Experimental results

Researchers measured WC (hexagonal) and found that its microindentation hardness is 1781 kgf/mm².